Measured properties

compound & method & exciton binding energy [meV] \\
\hline
GaN (P63mc, wurtzite, A exciton, 10 K) & experiment & 25 \\
AlN (P63mc, film, wurtzite, c-plane film on Si, from fit of ordinary dielectric function, 295 K) & experiment & 59 \\
CuBr (exciton Rydberg energy) & experiment & 108 \\
GaN (film, free excitons A and B, compressively strained film on c-plane sapphire) & experiment & 27.9 \\